Values from experiment

- InSb: static permittivity (experimental) 18
- UO2 (at 300 kHz, 298 K): static permittivity (experimental) 24
- Si (at 60 GHz, undoped, 70 kohm cm, 298 K): static permittivity (experimental) 12
- LiTaO3 (low frequency, in the basal plane): static permittivity (experimental) 51
- Ge (diamond, 300 K): static permittivity (experimental) 16
- AlAs: static permittivity (experimental) 11
- SiO2 (amorphous, fused silica): static permittivity (experimental) 3.8
- ZnS (F-43m, zincblende, at 400 MHz): static permittivity (experimental) 7.9